Measured properties

compound & method & linear thermal expansion coefficient [10⁻⁶/K] \\
\hline
TlCl (cubic) & experiment & 53 \\
ScAlO3 (perovskite, along a, 293 to 973 K) & experiment & 10 \\
Ag (Fm-3m, fcc) & experiment & 19 \\
Be3Al2Si6O18 (P6/mcc, beryl, in the basal plane, 273 K) & experiment & 0.84 \\